Experimental results

Q: What diffusion prefactor D0 has been measured for Ni (fcc, for Ni)?
A: 2.3 cm²/s.

Q: What diffusion prefactor D0 has been measured for Mg2SiO4 (forsterite, for Fe, along a, 1398 to 1473 K)?
A: 0.13 cm²/s.

Q: What diffusion prefactor D0 has been measured for Pu (δ, chemical diffusion, 2.5-6.5 at% Ga, for Ga, 673 to 807 K)?
A: 0.0098 cm²/s.

Task: give the experimental result for Na2Si3O7 (amorphous, glass, self-diffusion, for Na, 493 to 693 K).
Answer: diffusion prefactor D0 0.00263 cm²/s

Task: give the experimental result for Au0.95Pt0.05 (intrinsic diffusion in a concentration gradient, for Pt).
Answer: diffusion prefactor D0 0.09 cm²/s

Q: What diffusion prefactor D0 has been measured for SiO2 (amorphous, for Na, 846 to 1273 K)?
A: 0.0344 cm²/s.

Q: What diffusion prefactor D0 has been measured for Zr (bcc, for Zr)?
A: 1.3 cm²/s.

Task: give the experimental result for SiO2 (amorphous, for As).
Answer: diffusion prefactor D0 248 cm²/s

Q: What diffusion prefactor D0 has been measured for Na (polycrystal, first term of two-exponential fit, for Na, 195 to 371 K)?
A: 0.72 cm²/s.

Q: What diffusion prefactor D0 has been measured for Al2O3 (for O, 1773 to 2053 K)?
A: 1900 cm²/s.

Q: What diffusion prefactor D0 has been measured for Ge (for O, 573 to 1213 K)?
A: 0.17 cm²/s.

Q: What diffusion prefactor D0 has been measured for Th (Fm-3m, α, fcc, infinite dilution, for H)?
A: 0.00292 cm²/s.

Q: What diffusion prefactor D0 has been measured for Cu0.508Ni0.282Zn0.21 (polycrystal, for Zn)?
A: 1.17 cm²/s.

Q: What diffusion prefactor D0 has been measured for Cu (for Cr, 999 to 1338 K)?
A: 0.34 cm²/s.

Task: give the experimental result for InSb (with activation energy 1.2 eV, for Cd).
Answer: diffusion prefactor D0 0.00013 cm²/s

Task: give the experimental result for AgCl (for Cs).
Answer: diffusion prefactor D0 0.2 cm²/s

Q: What diffusion prefactor D0 has been measured for Al0.9767Si0.002Zn0.0213 (polycrystal, for Zn, 673 to 837 K)?
A: 0.29 cm²/s.

Q: What diffusion prefactor D0 has been measured for Fe0.75V0.25 (α, chemical interdiffusion, for V, 1223 to 1523 K)?
A: 0.63 cm²/s.

Q: What diffusion prefactor D0 has been measured for Ni0.4876Ga0.5124 (polycrystal, for Ga, 1083 to 1384 K)?
A: 0.0126 cm²/s.

Task: give the experimental result for Ti (alpha, for Mn, in the basal plane, 878 to 1135 K).
Answer: diffusion prefactor D0 0.6 cm²/s

Q: What diffusion prefactor D0 has been measured for Fe0.6Ni0.4 (γ, chemical interdiffusion, for Ni, 1273 to 1563 K)?
A: 24.5 cm²/s.

Q: What diffusion prefactor D0 has been measured for Si (intrinsic diffusion, for Sb)?
A: 0.214 cm²/s.

Task: give the experimental result for Al (for Zn, 600 to 648 K).
Answer: diffusion prefactor D0 1.4 cm²/s

Q: What diffusion prefactor D0 has been measured for SiO2 (quartz, for Li, along c)?
A: 0.0069 cm²/s.

Task: give the experimental result for Ni (polycrystal, for Co, 1422 to 1663 K).
Answer: diffusion prefactor D0 1.39 cm²/s

Task: give the experimental result for V (high-temperature branch, rounded value, for V, 1629 to 2106 K).
Answer: diffusion prefactor D0 200 cm²/s

Task: give the experimental result for U0.88Mo0.12 (γ, chemical interdiffusion, for Mo, 1123 to 1323 K).
Answer: diffusion prefactor D0 3.2 cm²/s

Q: What diffusion prefactor D0 has been measured for Si (intrinsic diffusion, for In)?
A: 1.2 cm²/s.

Q: What diffusion prefactor D0 has been measured for GaP (diffusion from B face, for Au, 1373 to 1523 K)?
A: 20 cm²/s.

Q: What diffusion prefactor D0 has been measured for Ti (β, low-temperature term of two-exponential fit, for Ta, 1300 to 1900 K)?
A: 0.00072 cm²/s.

Task: give the experimental result for Bi (for Bi, along c, 483 to 543 K).
Answer: diffusion prefactor D0 0.001 cm²/s

Task: give the experimental result for GaSb (paired with activation energy 2.56e-19 J, for Sn).
Answer: diffusion prefactor D0 0.01 cm²/s